Measured properties

composition	Seebeck coefficient (experimental) [μV/K]
Yb (300 K)	30
Eu (100 K)	5.3
Au (older Pb reference scale, 700 K)	3.4
InGaZnO4 (amorphous, film, 7.7e+19 carriers per cm³, n-type, nominal target composition, film Zn content differs, 298 K)	-53
W (300 K)	0.9
Ba7.77Ga14.55Si31.69 (Pm-3n, polycrystal, 9.5e+20 carriers per cm³, type-I clathrate, n-type, 298 K)	-49
SnSe (polycrystal, 3.9e+19 carriers per cm³, n-type, 2% Sb-doped, sintered nanostructured, 823 K)	-198
Sb2Te3 (2.1e+20 carriers per cm³, p-type, along c, 300 K)	92
PbTe (polycrystal, 9.5e+17 carriers per cm³, p-type, undoped, spark plasma sintered, 100 nm to 1 um grains, 95% dense, 298 K)	328
Pt (absolute thermopower, smoothed reference values, 1073 K)	-18
Au3Cu (Pm-3m, ordered L1_2, 298 K)	-1.6
Cu2Se (p-type, holes 1.4-1.7e20 per cm3, 298 K)	135
Tl (273 K)	0.84
NiB (290 K)	2.3
Dy (1000 K)	2.3
Yb (Fm-3m, polycrystal, fcc, 300 K)	28
Re (1000 K)	-1.9
TlSr2.4Er0.6Cu2O7 (P4/mmm, 1212, 0.22 holes per Cu, 290 K)	47
U	5
PrSi2	-5.8
Rb	-8.3
Pt (100 K)	4.3
CuInSe2 (3.1e+14 carriers per cm³, n-type, approximate value)	-700
Mg2Sn (1.8e+20 carriers per cm³, n-type, doped, nominal composition)	-115
Mg (373 K)	-1.5
YB6 (polycrystal, hot-pressed, values corrected to or at zero porosity, 298 K)	-0.5
Ti3O (800 K)	-9
Fe0.995Pt0.005Si2 (2.7e+20 carriers per cm³, β, n-type, carrier density measured at 300 K, 755 K)	-376
Si (film, n-type LPCVD polysilicon, P dopant density 2e19 cm-3, resistivity about 50 mohm cm, 300 K)	-425
UPt3 (approximate, shallow minimum, 200 K)	-12
V (273 K)	0.13
Ta (100 K)	0.7